Measured properties

compound	band gap (lab-measured) [eV]
PtS2 (layer-type structure)	0.95